Measured properties

Experiments find that (NH4)2SO4 (orthorhombic, along a, 298 K) has a static permittivity of 8.6.
Experiments find that CuInTe2 (along c, 300 K) has a static permittivity of 13.
Experiments find that Pb0.48Ca0.52(Fe0.5Nb0.5)0.95Sn0.05O3 (ceramic, microwave frequency) has a static permittivity of 94.
Experiment gives Bi0.5Na0.5Ti0.99Mn0.01O3 (film, perovskite, at 100 kHz, sol-gel film on LaNiO3/Si, 298 K) a static permittivity of 374.